Values from experiment

When Co (298 K) is measured, the shear modulus is 78.5 GPa.
When CsI (CsCl type) is measured, the shear modulus is 7.3 GPa.
When ZrC (298 K) is measured, the shear modulus is 173 GPa.
When Fe2O3 (hematite, isotropic mean value for mineral) is measured, the shear modulus is 92.8 GPa.
When Tm is measured, the shear modulus is 30.4 GPa.
When Ho (isotropic aggregate, extrapolated to 0 K, averaged literature data, 0 K) is measured, the shear modulus is 27.85 GPa.
When Au0.690Pd0.310 (polycrystal, annealed and quenched, 298 K) is measured, the shear modulus is 41.2 GPa.
Researchers measured W and found that its shear modulus is 151.7 GPa.
When SiO2 (amorphous, silica glass) is measured, the shear modulus is 30 GPa.
Researchers measured ZrC (Fm-3m, NaCl type) and found that its shear modulus is 165 GPa.
Researchers measured Ru (polycrystal, averaged literature data, extrapolated to 0 K with empirical linear temperature law, 0 K) and found that its shear modulus is 191.23 GPa.
When Sb (polycrystal, 298 K) is measured, the shear modulus is 19.61 GPa.